Laboratory data

PbS (acceptor, for excess S) was studied experimentally, and its defect level above the valence band equals 0.001 eV.

ZnSe (deep acceptor, for Cu) was studied experimentally, and its defect level above the valence band equals 0.6 eV.

As measured, GaAs (deep acceptor, for Cr) is found to have a defect level above the valence band of 0.79 eV.

Si (double donor, substitutional, for Pt) was studied experimentally, and its defect level above the valence band equals 0.08 eV.

InP (acceptor, Fe3+/Fe2+, In site, thermal activation energy, for Fe, 300 K) was studied experimentally, and its defect level above the valence band equals 0.68 eV.

InSb (acceptor, one of two Ag levels, for Ag) was studied experimentally, and its defect level above the valence band equals 0.03 eV.

Ge (dopant ionization energy, extrinsic photoconductor, for Zn) was studied experimentally, and its defect level above the valence band equals 0.031 eV.

As measured, GaAs (acceptor, Ga site, for Cu) is found to have a defect level above the valence band of 0.14 eV.

SiC (P63mc, 6H, acceptor, for Be) was studied experimentally, and its defect level above the valence band equals 0.4 eV.

As measured, Al0.8Ga0.2As (acceptor, for Be) is found to have a defect level above the valence band of 0.05 eV.

InAs (deep Cr level, optical ionisation energy, n-type InAs:Cr:Zn, for Cr, 77 K) was studied experimentally, and its defect level above the valence band equals 0.26 eV.

SiC (R3m, 15R, acceptor, shallow level, for B) was studied experimentally, and its defect level above the valence band equals 0.39 eV.

As measured, InP (F-43m, acceptor, for C) is found to have a defect level above the valence band of 0.041 eV.

As measured, SiC (F-43m, 3C, acceptor, for Ga) is found to have a defect level above the valence band of 0.34 eV.

Ge (acceptor, ionization energy, for B) was studied experimentally, and its defect level above the valence band equals 0.0104 eV.

Ag0.18Cu0.82InSe2 (film, optical threshold, Lucovsky fit, attributed to divacancy, for Se-Cu divacancy) was studied experimentally, and its defect level above the valence band equals 0.87 eV.